Values from experiment

Q: What diffusion prefactor D0 has been measured for GaAs (doubly charged vacancy term, scales as (n/ni)^2, value at n = ni, for Ge)?
A: 0.002 cm²/s.